Reported measurements

## NaAl(SO4)2(H2O)12 (at 431 nm, alum, 290 to 301 K)
Lab-measured results
refractive index: 1.448

## CaMgSi2O6 (C2/c, at 589 nm, diopside, crystallized from glass at 1350 C, least principal value)
Lab-measured results
refractive index: 1.664

## TiO2 (P42/mnm, rutile, average index)
Lab-measured results
refractive index: 2.68

## NaHSO4 (P-1, at 589 nm, triclinic, middle principal value)
Lab-measured results
refractive index: 1.46

## Ga0.27In0.73P0.40As0.60 (F-43m, at 1650 nm, zincblende)
Lab-measured results
refractive index: 3.38

## Ca1.5Mn0.5SiO3(OH)2 (Pbca, at 589 nm, poldervaartite, middle principal value)
Lab-measured results
refractive index: 1.64

## MgCO3 (R-3c, at 589 nm, magnesite, in the basal plane, 298 K)
Lab-measured results
refractive index: 1.7

## FeAl2(SO4)4(H2O)22 (at 589 nm, halotrichite, least principal value)
Lab-measured results
refractive index: 1.48

## Si (at 785 nm)
Lab-measured results
refractive index: 3.705

## GeS2 (orthorhombic, yellow light, least principal value)
Lab-measured results
refractive index: 2.25

## Ca2Mn7Si10O28(OH)2(H2O)5 (P-1, at 589 nm, inesite, middle principal value)
Lab-measured results
refractive index: 1.6384

## ZnCO3 (R-3c, at 589 nm, smithsonite, along c)
Lab-measured results
refractive index: 1.62

## Ge (at 5000 nm, cubic)
Lab-measured results
refractive index: 4

## CBr4 (at 589 nm, monoclinic, middle principal value)
Lab-measured results
refractive index: 1.713

## LiAlSi2O6 (at 589 nm, spodumene, natural gem, greatest principal value)
Lab-measured results
refractive index: 1.68

## FeAl2(PO4)2(OH)3(H2O)5 (P-1, at 589 nm, ferrivauxite, greatest principal value)
Lab-measured results
refractive index: 1.596

## MnFe2(PO4)2(OH)2(H2O)6 (P-1, at 589 nm, strunzite, greatest principal value)
Lab-measured results
refractive index: 1.72

## CaCO3 (R-3c, at 1014 nm, calcite, greatest principal value)
Lab-measured results
refractive index: 1.6432

## MnSn(BO3)2 (at 589 nm, middle principal value)
Lab-measured results
refractive index: 1.854

## KCu(CN)2 (at 589 nm, greatest principal value)
Lab-measured results
refractive index: 1.718

## BaCdCl4(H2O)4 (at 589 nm, middle principal value, 298 K)
Lab-measured results
refractive index: 1.651

## Na2CO3(H2O)7 (at 589 nm, orthorhombic, least principal value)
Lab-measured results
refractive index: 1.422

## SiO2 (at 589 nm, low tridymite, mean of principal indices)
Lab-measured results
refractive index: 1.471

## Na4P2O7(H2O)10 (C2/c, at 589 nm, middle principal value)
Lab-measured results
refractive index: 1.453